Researchers measured Co40Fe40B20 (amorphous, film) and found that its saturation magnetisation is 1.571 T.

When Y0.94Gd1.07Yb0.57La0.42Al0.7Fe4.3O12 (Ia-3d, film, garnet, LPE epitaxial film on (111) Gd3Ga5O12) is measured, the saturation magnetisation is 0.024 T.

When SrCr6Fe6O19 (P63/mmc, magnetoplumbite, 293 K) is measured, the saturation magnetisation is 0.045 T.

When Fe0.562Ni0.438 (saturation flux density, 45 wt% Ni, 298 K) is measured, the saturation magnetisation is 1.6 T.

Researchers measured Fe3Co72P16B6Al3 (amorphous, 298 K) and found that its saturation magnetisation is 0.63 T.

When Ni0.975Co0.025Mn0.02Fe1.7Al0.3O4 (polycrystal, corrected to X-ray density, 298 K) is measured, the saturation magnetisation is 0.199 T.

When Fe (purified iron, 0.05% impurities) is measured, the saturation magnetisation is 2.15 T.

Researchers measured MgFe2O4 (298 K) and found that its saturation magnetisation is 0.145 T.

When Y1.57Eu0.78Tm0.65Ga1.05Fe3.95O12 (film, garnet, ion-implanted, 7.2 micron thick) is measured, the saturation magnetisation is 0.0201 T.

When Y3Fe5O12 (Ia-3d, garnet, 0 K) is measured, the saturation magnetisation is 0.245 T.

Researchers measured EuO (maximum (low-temperature limit) value) and found that its saturation magnetisation is 2.4 T.

Researchers measured Fe20Ni80 and found that its saturation magnetisation is 1.1 T.

Researchers measured Mn2Ga (I4/mmm, film, D0_22, on MgO (001), grown at 500 C, 300 K) and found that its saturation magnetisation is 0.452 T.

When Ni82Fe18 (film, 100 Å thick) is measured, the saturation magnetisation is 1 T.

When BaZn1.5Fe16.5O27 (P63/mmc, polycrystal, W, crystal-oriented sample, 293 K) is measured, the saturation magnetisation is 0.478 T.

When Yb2.6Pr0.4Fe4GaO12 (film) is measured, the saturation magnetisation is 0.028 T.

When Ni0.795Fe0.18Mo0.025 is measured, the saturation magnetisation is 0.8 T.

Researchers measured Fe0.923Si0.077 (nominal 4 wt% Si) and found that its saturation magnetisation is 2 T.

Researchers measured Fe6Co50Ni20Si12B12 (amorphous) and found that its saturation magnetisation is 0.6 T.

When Fe0.662Co0.338 (35 wt% Co, maximum of Fe-Co series) is measured, the saturation magnetisation is 2.45 T.

When Sm2Fe17N3 (298 K) is measured, the saturation magnetisation is 1.53 T.

Researchers measured Co17Lu2 (298 K) and found that its saturation magnetisation is 1.41 T.

Researchers measured Tb3Fe5O12 (garnet, 295 K) and found that its saturation magnetisation is 0.0198 T.

When Fe (polycrystal, vacuum-remelted electrolytic iron, highest value obtained) is measured, the saturation magnetisation is 2.162 T.